Values from experiment

Fe (293 to 1073 K) by measurement -> linear thermal expansion coefficient 14.6 10⁻⁶/K
Na3Zr2Si2PO12 (NaSICON, along a, 298 to 1273 K) by measurement -> linear thermal expansion coefficient 5.66 10⁻⁶/K
Ni (293 K) by measurement -> linear thermal expansion coefficient 12.8 10⁻⁶/K
TiO1.06 (powder, cubic, quenched from 1000 C, vacancy-containing, 293 to 333 K) by measurement -> linear thermal expansion coefficient 8.3 10⁻⁶/K
Fe2B (373 to 1073 K) by measurement -> linear thermal expansion coefficient 9.2 10⁻⁶/K
Cu (238 K) by measurement -> linear thermal expansion coefficient 16.1 10⁻⁶/K
Ti (at STP) by measurement -> linear thermal expansion coefficient 8.5 10⁻⁶/K
Si3N4 (ceramic, mean value) by measurement -> linear thermal expansion coefficient 2.7 10⁻⁶/K
La0.6Sr0.4Fe0.8Cu0.2O3 (mean above room temperature) by measurement -> linear thermal expansion coefficient 14.6 10⁻⁶/K
Zr0.913Y0.087O1.957 (8 wt% yttria-stabilised zirconia, 293 to 1273 K) by measurement -> linear thermal expansion coefficient 10.7 10⁻⁶/K
Au (fcc, 293 K) by measurement -> linear thermal expansion coefficient 14.2 10⁻⁶/K
SiC (ceramic, sintered, density 2.98 g/cm3, 1273 K) by measurement -> linear thermal expansion coefficient 4.2 10⁻⁶/K